Sr₂SnS₃F₂ is a wide-gap material. Its energy gap is 3.06 eV.

Take the energy gap of CsF to be 9.9 eV.

RbF possesses an energy gap of 10.3 eV.

E_g(ZnF₂) = 7.0 eV.